{"formula": "Au (average of experimental values)", "source": "measured", "vacancy migration energy [kcal/mol]": 18}
{"formula": "NaCl (for Na)", "source": "measured", "vacancy migration energy [kcal/mol]": 16.4}